Laboratory data

Experiments find that SnO2 (film, 1.2e+13 carriers per cm³, RF sputtered at 100 C, Ar:O2 = 4:6, Hall) has an electron mobility of 32 cm²/(V s).
Experiment gives Si (doping 1e16 cm-3) an electron mobility of 1400 cm²/(V s).
Experiment gives BN (cubic, 300 K) an electron mobility of 200 cm²/(V s).
Experiment gives GaAs (film, 9.4e+14 carriers per cm³, n-type, unintentionally doped, (111) epitaxial on flux spinel, Hall) an electron mobility of 740 cm²/(V s).